Mg (hcp) by measurement -> bulk modulus 37 GPa
KI (0 K) by measurement -> bulk modulus 13 GPa
MgSiO3 (enstatite, adiabatic, Voigt-Reuss-Hill average, 298 K) by measurement -> bulk modulus 108 GPa
BeB2 (ceramic, contains a small amount of Be2B, sample density 2.25 g/cm3) by measurement -> bulk modulus 163 GPa
CsI (isothermal, Vinet fit) by measurement -> bulk modulus 14 GPa
Os (P63/mmc, powder, hcp, isothermal, third-order Birch-Murnaghan fit, quasi-hydrostatic, 298 K) by measurement -> bulk modulus 389 GPa
Ge (powder, equation-of-state fit) by measurement -> bulk modulus 77 GPa
AlN (P63mc, wurtzite, derived from measured elastic constants) by measurement -> bulk modulus 210 GPa
Ge (from single-crystal elastic constants, 298 K) by measurement -> bulk modulus 75 GPa
PbZrO3 (orthorhombic (I), K0' fixed at 4, Birch-Murnaghan fit) by measurement -> bulk modulus 154 GPa
CsF (Fm-3m, rock-salt) by measurement -> bulk modulus 24 GPa
LiBr (Fm-3m, NaCl type, mean cation polyhedral modulus, equals crystal's by symmetry) by measurement -> bulk modulus 26 GPa